Values from experiment

[measured] Cu61Mn24Al15 (Heusler alloy): magnetic order = ferromagnetic
[measured] BiFeO3 (R3c, canted G-type): magnetic order = antiferromagnetic
[measured] TbCo4B: magnetic order = ferrimagnetic
[measured] CoCl2 (metamagnetic, in weak fields): magnetic order = antiferromagnetic
[measured] CoCl2(H2O)6 (1.5 K): magnetic order = antiferromagnetic
[measured] RbMnF3 (simple cubic antiferromagnet): magnetic order = antiferromagnetic
[measured] Mn5SiB2 (I4/mcm, Mo5SiB2 type (T2 phase)): magnetic order = ferromagnetic
[measured] DyCo3FeB: magnetic order = ferrimagnetic
[measured] SmCo4B: magnetic order = ferromagnetic
[measured] Fe2F5(H2O)2: magnetic order = ferrimagnetic
[measured] Gd5Pd2: magnetic order = ferromagnetic
[measured] CsFeF4: magnetic order = antiferromagnetic
[measured] Li0.5Fe2.5O4: magnetic order = ferrimagnetic
[measured] FeOOH (goethite (α), often carries small defect moment): magnetic order = antiferromagnetic
[measured] SrFe2As2: magnetic order = antiferromagnetic
[measured] HoSb (1.6 K): magnetic order = antiferromagnetic